{"formula": "C (graphite, pyrolytic, parallel to layer planes, in the basal plane, 373.2 K)", "source": "measured", "thermal conductivity [W/(cm K)]": 15}
{"formula": "TiC (873 K)", "source": "measured", "thermal conductivity [W/(cm K)]": 0.38}
{"formula": "Ir (Fm-3m, fcc, 273 to 373 K)", "source": "measured", "thermal conductivity [W/(cm K)]": 1.5}
{"formula": "InP (F-43m, zincblende, n-type, 2e16 cm-3 at 77 K, macrocrystalline, 300 K)", "source": "measured", "thermal conductivity [W/(cm K)]": 0.7}
{"formula": "Cu (annealed)", "source": "measured", "thermal conductivity [W/(cm K)]": 3.9}
{"formula": "CaO (ceramic, 91% dense (8.75% porosity), 373.2 K)", "source": "measured", "thermal conductivity [W/(cm K)]": 0.14}
{"formula": "Y3Al5O12 (Ia-3d, garnet, 100 K)", "source": "measured", "thermal conductivity [W/(cm K)]": 0.58}
{"formula": "C (Fd-3m, diamond, 300 K)", "source": "measured", "thermal conductivity [W/(cm K)]": 22}
{"formula": "Y3Al5O12 (Ia-3d, garnet, doped with 1% Nd, 100 K)", "source": "measured", "thermal conductivity [W/(cm K)]": 0.58}
{"formula": "MgAl2O4 (Fd-3m, polycrystal, spinel, slip-cast, porosity 7.65%, 1473.2 K)", "source": "measured", "thermal conductivity [W/(cm K)]": 0.05}
{"formula": "GaSb (F-43m, zincblende)", "source": "measured", "thermal conductivity [W/(cm K)]": 0.33}
{"formula": "TiO2 (P42/mnm, rutile, along c, 288 K)", "source": "measured", "thermal conductivity [W/(cm K)]": 0.12}
{"formula": "SrTiO3 (Pm-3m, cubic perovskite, 973 K)", "source": "measured", "thermal conductivity [W/(cm K)]": 0.06}
{"formula": "B4C (ceramic, hot-pressed, density 2.5 g/cm3, 390.2 K)", "source": "measured", "thermal conductivity [W/(cm K)]": 0.28}
{"formula": "Au (194 K)", "source": "measured", "thermal conductivity [W/(cm K)]": 3.1}
{"formula": "SiC (alpha, 873 K)", "source": "measured", "thermal conductivity [W/(cm K)]": 0.34}